Laboratory data

CrUC2 (CrUC2 type (oP16)) by measurement -> unit cell a = 5.433 Å, b = 3.232 Å, c = 10.637 Å
AgF (Fm-3m, NaCl type) by measurement -> unit cell a = 4.93 Å